The accepted value for the bandgap of TlS2 is 1.4 eV.

Tl4GeSe4 is known to have a bandgap of around 1.6 eV.

The bandgap of tetratitanium heptoxide (Ti4O7) is 0.25 eV.

For Ti2AlC, the bandgap is zero.